formula	work function (measured) [eV]
W (Im-3m, (001) face, bcc)	4.6
Ag (relatively uncertain value)	4.3
CeB6	2.6
Ti	3.9
Au	5.3
Pd	5.1
LaB6	2.3
Sn (γ, outgassed surface)	4.4
Mo ((112) face)	4.5
WN (film, capacitor top electrode)	5
Cd	4.1
RuO2 (film, metal gate)	4.9
W ((100) face, 298 K)	4.7
In2O3 (Sn-doped (ITO))	4.7
W (average value)	4.5
Re (Richardson plot value)	5.2
ZrO2 (film, polycrystalline thin film)	3.1
K	2.1
Au (Fm-3m, (111) face, fcc)	5.3
W (polycrystal, effective value, pure W cathode in operating Hg discharge lamp, diffuse arc attachment, temperature estimated, 3000 K)	4.5
U (Cmcm, α)	3.5
Fe	4.3
Er	3.1
Al (film, film on glass)	4.2